composition	unit cell (experimental)
B(CN)3 (tetragonal)	a = 8.214 Å, c = 13.832 Å
GaLi2	a = 4.562 Å, b = 9.542 Å, c = 4.364 Å